## TmPd2Ge (Pnma, Fe3C type)
Measured results
magnetic order: antiferromagnetic